Reported measurements

[experimental] AgBr (cubic): unit cell = a = 5.78 Å
[experimental] CsCaF3 (perovskite, cubic or pseudocubic cell): unit cell = a = 4.522 Å
[experimental] EuCr2Te4 (P6, hexagonal): unit cell = a = 22.62 Å, c = 3.86 Å
[experimental] CaPd2 (Fd-3m, C15): unit cell = a = 7.652 Å
[experimental] Fe3S4 (monoclinic, NiAs-derivative): unit cell = a = 5.93 Å, b = 3.42 Å, c = 10.64 Å
[experimental] MnP (MnP type): unit cell = a = 5.918 Å, b = 5.258 Å, c = 3.172 Å
[experimental] Zr (Im-3m, beta, bcc, high-temperature phase): unit cell = a = 3.609 Å
[experimental] Sr9.82Nd0.12(VO4)6F2 (P63/m, apatite): unit cell = a = 10.008 Å, c = 7.434 Å
[experimental] Nb26W4O77: unit cell = a = 29.74 Å, b = 3.824 Å, c = 25.97 Å
[experimental] Cr2Er8S14 (monoclinic, Bb setting): unit cell = a = 12.4 Å, b = 42.8 Å, c = 3.75 Å
[experimental] CuSe (klockmannite, deformed covellite type, hexagonal): unit cell = a = 14.206 Å, c = 17.25 Å
[experimental] Cr3C2 (orthorhombic): unit cell = a = 5.5 Å, b = 11.49 Å, c = 2.83 Å